Reported measurements

Task: give the experimental result for Y (α, for Fe, 1290 to 1620 K).
Answer: diffusion prefactor D0 0.04 cm²/s

Task: give the experimental result for Ti (β, first term (A1) of two-exponential fit, for U, 1173 to 1773 K).
Answer: diffusion prefactor D0 0.02 cm²/s

Task: give the experimental result for C (graphite, for U, along c, 1673 to 2093 K).
Answer: diffusion prefactor D0 385 cm²/s

Q: What diffusion prefactor D0 has been measured for Ni (for Si)?
A: 11 cm²/s.

Task: give the experimental result for Nb0.9949Zr0.0051 (polycrystal, for O, 873 to 1373 K).
Answer: diffusion prefactor D0 0.0018 cm²/s

Task: give the experimental result for Cu (for O, 873 to 1273 K).
Answer: diffusion prefactor D0 0.0058 cm²/s

Q: What diffusion prefactor D0 has been measured for Pb (dilute solution, for Tl, 479 to 596 K)?
A: 0.51 cm²/s.

Task: give the experimental result for Ge (for Ag, 900 to 1200 K).
Answer: diffusion prefactor D0 0.044 cm²/s

Task: give the experimental result for Al0.413Ni0.587 (polycrystal, for Ni, 1273 to 1623 K).
Answer: diffusion prefactor D0 0.72 cm²/s

Task: give the experimental result for Fe0.82V0.18 (polycrystal, paramagnetic, for V, 1153 to 1473 K).
Answer: diffusion prefactor D0 3.9 cm²/s

Task: give the experimental result for Co (polycrystal, γ, for Ni, 1403 to 1643 K).
Answer: diffusion prefactor D0 0.4 cm²/s

Task: give the experimental result for Nb (α phase (H in solid solution), for H, 233 to 833 K).
Answer: diffusion prefactor D0 0.00054 cm²/s

Q: What diffusion prefactor D0 has been measured for Si (neutral defect component, equilibrium, for Al)?
A: 1.4 cm²/s.

Q: What diffusion prefactor D0 has been measured for GaAs (for Ge, 1320 to 1410 K)?
A: 7.5 cm²/s.

Q: What diffusion prefactor D0 has been measured for GaAs (F-43m, zincblende, for Mg)?
A: 0.026 cm²/s.

Task: give the experimental result for KMg3AlSi3O10(OH)2 (phlogopite, natural crystal with 4% annite, under hydrothermal pressure, for Ar, 873 to 1173 K).
Answer: diffusion prefactor D0 0.75 cm²/s

Task: give the experimental result for Sn (for Sb, along [100], 470 to 500 K).
Answer: diffusion prefactor D0 77 cm²/s

Task: give the experimental result for NiO (for Ni, 1455 to 2035 K).
Answer: diffusion prefactor D0 0.048 cm²/s

Q: What diffusion prefactor D0 has been measured for Fe (α, for Mn, 973 to 1033 K)?
A: 1.5 cm²/s.

Task: give the experimental result for ZnFe2O4 (spinel, for Fe).
Answer: diffusion prefactor D0 850 cm²/s

Q: What diffusion prefactor D0 has been measured for Si (chemical diffusion, for Li, 1073 to 1623 K)?
A: 0.0025 cm²/s.

Task: give the experimental result for Ag (for Ag).
Answer: diffusion prefactor D0 0.4 cm²/s

Q: What diffusion prefactor D0 has been measured for Cr0.143Ni0.857 (polycrystal, for Ni, 1223 to 1473 K)?
A: 2.3 cm²/s.

Task: give the experimental result for CdTe (condition labelled I, undefined, for Cd, 923 to 1173 K).
Answer: diffusion prefactor D0 326 cm²/s

Task: give the experimental result for Si (interstitial impurity, for O).
Answer: diffusion prefactor D0 0.17 cm²/s

Q: What diffusion prefactor D0 has been measured for LiNbO3 (Y-cut, for Ti)?
A: 0.0004 cm²/s.

Task: give the experimental result for AgI (α, for Li).
Answer: diffusion prefactor D0 0.0005 cm²/s

Task: give the experimental result for Fe (Im-3m, bcc, for N).
Answer: diffusion prefactor D0 0.0047 cm²/s

Q: What diffusion prefactor D0 has been measured for Fe (Im-3m, α, for Co, 956 to 999 K)?
A: 7.2 cm²/s.

Q: What diffusion prefactor D0 has been measured for Zr (polycrystal, β, for Ag, 1224 to 1463 K)?
A: 0.00057 cm²/s.

Task: give the experimental result for SiO2 (amorphous, film, for Pt).
Answer: diffusion prefactor D0 1.2e-13 cm²/s

Q: What diffusion prefactor D0 has been measured for Si (for Si, 1073 to 1473 K)?
A: 640 cm²/s.